The accepted value for the band gap of Cs2CdGe3S8 is approximately 3.38 eV. Cs4GeP4S12 is characterized by a band gap of about 3.1 eV.